Experimental results

compound & method & bond length [Å] \\
\hline
Nd0.09Tm0.91NiO3 (P21/c, powder, monoclinic perovskite, shortest Ni-O, Ni2-O1, for Ni-O, 295 K) & experiment & 1.9 \\
Al2SiO5 (Pnnm, andalusite, five-coordinate Al, for Al-O) & experiment & 1.8 \\
TlSe (Tl(III)-Se in tetrahedral chains, for Tl-Se) & experiment & 2.7 \\
V7S8 (P3221, eliopoulosite, mean for V1 site, natural sample with minor Ni, Fe, for V-S) & experiment & 2.4 \\
KHg(SCN)3 (monoclinic, shortest of three distances, for Hg-S) & experiment & 2.5 \\
Mg2.11Al0.31Fe0.53Ti0.05Sb0.01BO5 (Pbam, ludwigite, for B-O) & experiment & 1.4 \\
CuAu (tetragonal, ordered, for Au-Au) & experiment & 2.8 \\
U3Si2 (P4/mbm, U3Si2 type, U(2)-Si, shortest U-Si, for U-Si) & experiment & 2.9 \\
Ba2Ca(B3O6)2 (mean of bonds outside B3O6 ring, for B-O) & experiment & 1.3 \\
BaS2O3(H2O) (for S-O) & experiment & 1.5 \\
HfSe2 (CdX2 type, for Hf-Se) & experiment & 2.7 \\
VO (cubic, for V-O) & experiment & 2 \\
Li3NiCoMnO6 (R-3m, α-NaFeO2 type, for Co-O) & experiment & 1.9 \\
LiAs (for As-As) & experiment & 2.5 \\
PbTiO3 (tetragonal perovskite, shortest of the Ti-O distances, for Ti-O) & experiment & 1.8 \\
Cu(NH3)2Br2 (α, for Cu-N) & experiment & 1.9 \\